Reported measurements

| formula | monoclinic angle β [°], experimental |
|---|---|
| NiCl2(H2O)2 (monoclinic, 298 K) | 92.246 |
| CaAl2(Al2Si2O10)(OH)2 (margarite, 2M mica) | 95 |